Values from experiment

CoPt (Fm-3m, A1, disordered) by measurement -> magnetic order ferromagnetic
Fe0.1Zn0.9O (film, 28 nm thick, inkjet printed, 298 K) by measurement -> magnetic order ferromagnetic
TlCr5S8 (powder) by measurement -> magnetic order antiferromagnetic
Co2CrGa (Heusler) by measurement -> magnetic order ferromagnetic
CeSb (Fm-3m, NaCl type) by measurement -> magnetic order antiferromagnetic
CsCoBr3 (P63/mmc) by measurement -> magnetic order antiferromagnetic
NdCo2Si2 (collinear, below 15 K) by measurement -> magnetic order antiferromagnetic
NiMnO3 (layered form with MnO5 square pyramids and NiO6 octahedra) by measurement -> magnetic order ferromagnetic
Sr2CoReO6 (I4/m, double perovskite) by measurement -> magnetic order antiferromagnetic
GdNi5 (Haucke phase) by measurement -> magnetic order ferromagnetic
Fe7Se8 by measurement -> magnetic order ferrimagnetic
Fe3(PO4)O3 by measurement -> magnetic order antiferromagnetic
La0.67Sr0.22Ba0.11Mn0.9Fe0.1O3 by measurement -> magnetic order ferromagnetic
La0.60Sr0.40MnO3 (film, epitaxially strained on SrTiO3 (001)) by measurement -> magnetic order ferromagnetic
TbRu4P12 (filled skutterudite) by measurement -> magnetic order antiferromagnetic
BaFe2As2 (stripe spin-density-wave order) by measurement -> magnetic order antiferromagnetic